- CaB2O4(H2O)6 (at 589 nm, least principal value): refractive index (lab-measured) 1.505
- BaMn2FeO(Si2O7)(OH) (at 589 nm, orthoericssonite, natural, Japan, least principal value): refractive index (lab-measured) 1.802
- ZnAl2O4 (at 589 nm): refractive index (lab-measured) 1.782
- Na26Si22Al18O84(H2O)12 (at 589 nm, along c): refractive index (lab-measured) 1.495
- CeO2 (film, sputtered film, visible range): refractive index (lab-measured) 2.5
- ZrO2 (at 361.051 nm, cubic, yttria-stabilised cubic zirconia, 298 K): refractive index (lab-measured) 2.2536
- CdS (at 10600 nm, in the basal plane, 293 K): refractive index (lab-measured) 2.212
- CaF2 (Fm-3m, at 589 nm, fluorite, colorless): refractive index (lab-measured) 1.44
- AlN (P63mc, wurtzite): refractive index (lab-measured) 2
- CdSe (film, at 10000 nm): refractive index (lab-measured) 2.4
- Na0.408Ca0.592Al1.592Si2.408O8 (at 589 nm, low plagioclase (labradorite), middle principal value): refractive index (lab-measured) 1.5615
- SiO2 (amorphous, at 1550 nm, approximate, near-infrared telecom region): refractive index (lab-measured) 1.44
- NH4IO3 (III, orthorhombic, along a, 298 K): refractive index (lab-measured) 1.777
- CaAl4O7 (at 589 nm, α, monoclinic, least principal value): refractive index (lab-measured) 1.617
- C (Fd-3m, diamond, infrared ATR material): refractive index (lab-measured) 2.4
- GaAs (at 12000 nm): refractive index (lab-measured) 3.263
- NaAlSiO4 (at 589 nm, carnegieite (triclinic), middle principal value): refractive index (lab-measured) 1.514
- Ca2Mg0.6Al0.8Si1.6O7 (at 589 nm, melilite, along c): refractive index (lab-measured) 1.649
- BeAlSiO4(OH) (euclase, listed as extraordinary, greatest principal value): refractive index (lab-measured) 1.663
- BiAsO4 (at 589 nm, β, only one index listed): refractive index (lab-measured) 2.2
- ZnTe (film, at 550 nm, crystalline film): refractive index (lab-measured) 2.8
- Cu3(CO3)2(OH)2 (at 589 nm, azurite, single listed value): refractive index (lab-measured) 1.758
- Ca(UO2)2(VO4)2(H2O)6 (at 589 nm, tyuyamunite): refractive index (lab-measured) 1.87
- BaCa2(CO3)2F2 (at 589 nm, greatest principal value): refractive index (lab-measured) 1.614